Measured properties

- Ni3(Fe(CN)6)2 (for Fe, 4.2 K): hyperfine field (measured) 270 kOe
- Fe (film, α, α-Fe-like component of multiphase film on glass, for Fe, 298 K): hyperfine field (measured) 332 kOe
- Li0.5Fe2.5O4 (Fe3+, ordered, for Fe, 298 K): hyperfine field (measured) 508 kOe
- MnF2 (approximate value, T near 0 K, total field at F nucleus including dipole field, for F, 0 K): hyperfine field (measured) 40 kOe
- MnSb (for Sb): hyperfine field (measured) 353 kOe
- NiFe0.5V1.5O4 (spinel, tetrahedral A site, approximate, for Ni): hyperfine field (measured) 630 kOe
- Fe3O4 (powder, inverse spinel (magnetite), octahedral B site, slightly non-stoichiometric, for Fe, 298 K): hyperfine field (measured) 460 kOe
- Fe3O4 (Fe(III) group, about half the Fe(III) nuclei (A sites), for Fe, 300 K): hyperfine field (measured) 500 kOe
- Rh2MnPb (Fm-3m, L2_1 Heusler, dilute Sn impurity, for Sn): hyperfine field (measured) 25 kOe
- CoFeF5(H2O)2 (Fe3+ site, for Fe, 4.2 K): hyperfine field (measured) 536 kOe
- Ca0.3Gd2.7Sn0.3Fe4.7O12 (garnet, octahedral a site, for Sn, 300 K): hyperfine field (measured) 148 kOe
- Fe (at dilute W impurity in iron, for W): hyperfine field (measured) 630 kOe
- Fe5C2 (powder, χ-carbide, site III, phase in used catalyst, for Fe, 77 K): hyperfine field (measured) 109 kOe
- EuTe (for Te, 1.4 K): hyperfine field (measured) 86 kOe
- FeCl2(H2O)4 (paramagnet in 40 kG external field, before pressure applied, for Fe, along b, 4.5 K): hyperfine field (measured) 230 kOe
- Fe0.526Co0.474Cl2(H2O)2 (component I, 78% intensity, for Fe, 4.2 K): hyperfine field (measured) 260 kOe
- Fe3O4 (single value reported, sites not resolved, for Fe): hyperfine field (measured) 473 kOe
- Fe78Si10B12 (amorphous, average of distribution, annealed at 385 C, for Fe, 298 K): hyperfine field (measured) 256 kOe
- FeF3 (amorphous, film, mean of distribution, for Fe, 4.2 K): hyperfine field (measured) 560 kOe
- Ni (dilute implanted F impurity, high-field site, 11% of atoms, for F): hyperfine field (measured) 91 kOe
- FeOOH (goethite, for Fe, 298 K): hyperfine field (measured) 367 kOe
- Co2VAl (Co site, low temperature, for Co): hyperfine field (measured) 19 kOe
- LuFe4B (CeCo4B type, second subspectrum, 40% of intensity, site assignment uncertain (6i-like), for Fe, 4 K): hyperfine field (measured) 178 kOe